Measured properties

[experimental] GaSb: hole mass = 0.32 m_e
[experimental] Si (heavy holes, 300 K): hole mass = 0.537 m_e
[experimental] PbTe (1e+20 carriers per cm³, p-type, optical free-carrier effective mass, 298 K): hole mass = 0.3 m_e
[experimental] Si (Fd-3m, diamond, heavy holes, 1.3 to 4.2 K): hole mass = 0.54 m_e
[experimental] Cu2O (Γ7+ valence band): hole mass = 0.69 m_e
[experimental] HgTe (Γ8 band, along [110], 4.2 K): hole mass = 0.406 m_e
[experimental] ZnTe (average weighted mass): hole mass = 0.6 m_e
[experimental] Si (free-carrier (Drude) optical effective mass, approximate): hole mass = 0.39 m_e
[experimental] GaSb (split-off, 298 K): hole mass = 0.13 m_e
[experimental] Ge (light holes): hole mass = 0.049 m_e
[experimental] AlSb (F-43m, zincblende, density-of-states, heavy holes): hole mass = 0.9 m_e
[experimental] Si: hole mass = 0.55 m_e
[experimental] Mg2Si: hole mass = 2 m_e
[experimental] HgTe (band curvature mass, heavy holes, 298 K): hole mass = 0.5 m_e
[experimental] PbS (rock salt): hole mass = 0.29 m_e
[experimental] ZnO (P63mc, wurtzite, along c, 1.6 K): hole mass = 0.59 m_e